Values from experiment

compound	bulk modulus (measured) [GPa]
KCl (adiabatic)	18.1
Er (hexagonal, adiabatic, from single-crystal elastic constants, Voigt average, 81 K)	46.8